Measured properties

| formula | defect level above the valence band [eV], experimental |
|---|---|
| GaN (one of four reported levels, for Mg) | 0.49 |
| GaP (isoelectronic donor, Bi on P site, for Bi) | 0.05 |
| Si (acceptor, for Ga) | 0.073 |
| Ge (acceptor, for Fe) | 0.45 |
| Si (acceptor, for Ni) | 0.82 |
| Si (acceptor, for Ni) | 0.76 |
| Ge (for Mn) | 0.17 |
| Si (charge transition (+/++), for vacancy) | 0.13 |
| SiC (R3m, 15R, acceptor, for B) | 0.7 |
| GaAs (apparent thermal emission activation energy, for Cu) | 0.14 |
| GaAs (F-43m, zincblende, acceptor, for Cu) | 0.47 |
| Si (bistable defect, one of two levels, for Au-Ni pair) | 0.35 |
| Si (deep level of multiply occupiable impurity, for Au) | 0.35 |
| InP (acceptor, Fe3+ to Fe2+ transition, In site, thermal activation energy, for Fe, 300 K) | 0.68 |